Laboratory data

[experimental] CaIn2S4: band gap = 1.98 eV
[experimental] CuInSe2 (film, approximate value, electrodeposited layers): band gap = 1.0 eV
[experimental] ZnIn2Se4 (I-4, defect chalcopyrite, 298 K): band gap = 1.82 eV
[experimental] ZrTe5 (3e+16 carriers per cm³, low-carrier sample A, magneto-optical transmission): band gap = 0.01 eV
[experimental] Bi2Te3 (rhombohedral, optical absorption, 85 K): band gap = 0.17 eV
[experimental] Mg0.62Zn0.38O (film, cubic): band gap = 5.51 eV
[experimental] V6O13 (insulating phase, approximate, angle-integrated photoemission gap, soft X-ray photoemission, 100 K): band gap = 0.12 eV
[experimental] Ba2SnSi2O7S (tetragonal): band gap = 4.05 eV
[experimental] Tl2SnS3 (monoclinic): band gap = 1.44 eV
[experimental] CuGa3Se5: band gap = 1.82 eV
[experimental] Si (diamond structure): band gap = 1.17 eV
[experimental] InAs (approximate, quoted for nanowires): band gap = 0.35 eV
[experimental] AlAs (0 K): band gap = 2.3 eV
[experimental] CoAsS (cobaltite, 298 K): band gap = 0.75 eV
[experimental] FeSi2 (β, 300 K): band gap = 0.8 eV
[experimental] B (α-rhombohedral): band gap = 2.0 eV
[experimental] KPb2Cl5 (P21/c, monoclinic): band gap = 4.79 eV
[experimental] AlN (P63mc, wurtzite, direct, approximate): band gap = 6.01 eV
[experimental] Y2O3: band gap = 6.1 eV
[experimental] Si (Fd-3m, diamond, indirect, approximate): band gap = 1.08 eV
[experimental] Ga0.32In0.68As (film, n-type absorber layer, lattice-mismatched on InP, spectral response): band gap = 0.58 eV
[experimental] Se (hexagonal (grey, metallic), 300 K): band gap = 1.79 eV
[experimental] C (diamond, 600 K): band gap = 5.38 eV
[experimental] GaN (hexagonal, 1.6 K): band gap = 3.5 eV